According to lab measurements, BaFe1.95Cr0.05As2 (tetragonal, Birch-Murnaghan fit with B0' = 4.0, 298 K) has a bulk modulus of 57.4 GPa.
In the laboratory, SnO2 (P42/mnm, cassiterite, isothermal) shows a bulk modulus of 218 GPa.